| composition | Young's modulus [GPa], measured |
|---|---|
| SiO2 (amorphous, fused silica fiber) | 69 |